As measured, ScSb (Fm-3m, NaCl type) is found to have a unit cell of a = 5.838 Å. Te4(WCl6)2 was studied experimentally, and its unit cell equals a = 6.389 Å, b = 7.532 Å, c = 11.02 Å. Yb5(BO3)2F9 was studied experimentally, and its unit cell equals a = 20.28 Å, b = 6.025 Å, c = 8.215 Å. SrCrO4 (monoclinic) was studied experimentally, and its unit cell equals a = 7.09 Å, b = 7.394 Å, c = 6.755 Å.